Measured properties

Measurements on As2S3 (amorphous, at 1060 nm, glass) yield a refractive index of 2.4.
Measurements on LaF3 (at 435 nm) yield a refractive index of 1.613.